Laboratory data

SiO2 (β-quartz, along c, 873 to 1073 K) | experimental | linear thermal expansion coefficient -1 10⁻⁶/K